{"formula": "ZrB2 (P6/mmm, AlB2 type, at liquid air temperature)", "source": "experimental", "resistivity [μΩ cm]": 1.8}
{"formula": "Mg (residual resistivity subtracted, 80 K)", "source": "experimental", "resistivity [μΩ cm]": 0.55}
{"formula": "Fe (pure iron)", "source": "experimental", "resistivity [μΩ cm]": 9.8}
{"formula": "C8K (stage 1 graphite intercalation compound, in the basal plane)", "source": "experimental", "resistivity [μΩ cm]": 11}